{"formula": "SrZrO3 (orthorhombic perovskite)", "source": "experimental", "unit cell": "a = 5.79 Å, b = 5.82 Å, c = 8.19 Å"}
{"formula": "Pb5(PO4)3Cl (P63/m, powder, apatite)", "source": "experimental", "unit cell": "a = 9.97 Å, c = 7.32 Å"}
{"formula": "SiB14 (β-rhombohedral boron type, 300 K)", "source": "experimental", "unit cell": "a = 11.13 Å, c = 23.83 Å"}
{"formula": "TmFeZnO4 (R-3m, (1,1)-type)", "source": "experimental", "unit cell": "a = 3.45 Å, c = 25.25 Å"}